Values from experiment

As measured, ThAl (incongruent) is found to have a melting point of 1320 °C.

Pd (face-centered cubic) was studied experimentally, and its melting point equals 1550 °C.

Bi2MoO6 (γ) was studied experimentally, and its melting point equals 933 °C.

As measured, Be2SiO4 (phenakite) is found to have a melting point of 1560 °C.

Fe2Al4Si5O18 (high-temperature cordierite, incongruent) was studied experimentally, and its melting point equals 1210 °C.

Ba3MgTa2O9 (approximate value) was studied experimentally, and its melting point equals 3000 °C.

As measured, MnP is found to have a melting point of 1190 °C.

As measured, Ti2Cu is found to have a melting point of 990 °C.

As measured, Lu (hcp) is found to have a melting point of 1660 °C.

As measured, W2C (hexagonal L'3) is found to have a melting point of 2730 °C.

TmI2 (CdI2 type) was studied experimentally, and its melting point equals 756 °C.

As measured, POF2Br is found to have a melting point of -85 °C.

Ca3Al2O6 (isometric, incongruent, to CaO and melt) was studied experimentally, and its melting point equals 1540 °C.

LiNbO3 was studied experimentally, and its melting point equals 1260 °C.

As measured, Cr2Zr is found to have a melting point of 1700 °C.

As measured, Ta2O5 (α) is found to have a melting point of 1870 °C.

As measured, SiO2 (α-quartz (high-temperature form), metastable, superheated crystal) is found to have a melting point of 1600 °C.

As measured, V2C (P63/mmc, Fe2N type) is found to have a melting point of 2170 °C.

Sc6Pb5 (incongruent) was studied experimentally, and its melting point equals 1290 °C.

As measured, Al4Ca (incongruent, peritectic) is found to have a melting point of 700 °C.

As measured, SiO2 is found to have a melting point of 1700 °C.

OsO3F2 was studied experimentally, and its melting point equals 170 °C.

As measured, O2 (solid, triple point) is found to have a melting point of -219 °C.

ZrN (cubic) was studied experimentally, and its melting point equals 2990 °C.